Reported measurements

## FeMnO3 (powder, cubic, 2p3/2, for Fe)
Measured results
core-level binding energy: 711.19 eV

## YF3 (3p1/2, for Y)
Measured results
core-level binding energy: 314 eV

## Ca10(PO4)6(OH)2 (film, hydroxyapatite, 2p3/2, C 1s at 285.0 eV, for P)
Measured results
core-level binding energy: 133.6 eV

## W (3s1/2, for W)
Measured results
core-level binding energy: 2817 eV

## Ni (L3 (2p3/2), relative to Fermi level, for Ni)
Measured results
core-level binding energy: 850.9 eV

## NiO (film, 2p3/2 main component, film deposited at 10.7% O2, C 1s at 284.8 eV, for Ni)
Measured results
core-level binding energy: 854.11 eV

## NaI (2s, for Na)
Measured results
core-level binding energy: 64.7 eV

## Nd1.85Ce0.15CuO4 (ceramic, 2p3/2 main peak, nominal composition, oxygen content not determined, for Cu)
Measured results
core-level binding energy: 932.8 eV

## CuCl (Cu 2p, surface species on a supported sorbent, for Cu)
Measured results
core-level binding energy: 932.4 eV

## Eu (5p, unsplit, for Eu)
Measured results
core-level binding energy: 22 eV

## YBa2Cu3O6.5 (tetragonal, 5p3/2, relative to Fermi level, for Ba)
Measured results
core-level binding energy: 14.2 eV

## K2CO3 (C 1s, for C)
Measured results
core-level binding energy: 289.3 eV

## Pb0.9Sn0.1Ti0.95Mn0.05O3 (ceramic, perovskite, 3d5/2, nominal composition, for Sn)
Measured results
core-level binding energy: 486.2 eV

## Ag2S (3d5/2, for Ag)
Measured results
core-level binding energy: 368.2 eV

## CdO (1s, referenced to C 1s at 285.0 eV, for O)
Measured results
core-level binding energy: 529.4 eV

## Sn (4d5/2, relative to Fermi level, for Sn)
Measured results
core-level binding energy: 23.7 eV

## Ni70Au30 (2p1/2, for Ni)
Measured results
core-level binding energy: 869.4 eV

## KCl (2p1/2, for Cl)
Measured results
core-level binding energy: 200.6 eV

## Ca (3p1/2, relative to Fermi level, for Ca)
Measured results
core-level binding energy: 25.4 eV

## Rh(NH3)5Cl3 (3d5/2, for Rh)
Measured results
core-level binding energy: 310 eV

## Ta (3p1/2, for Ta)
Measured results
core-level binding energy: 2469 eV

## GeO2 (1s, referenced to adventitious C 1s at 284.9 eV, for O)
Measured results
core-level binding energy: 531.2 eV

## RbPdF3 (cubic perovskite, 3d3/2, for Pd)
Measured results
core-level binding energy: 343.2 eV

## Yb2Ti2O7 (4f, ionization energy from vacuum level, higher-energy peak, for Yb)
Measured results
core-level binding energy: 17.5 eV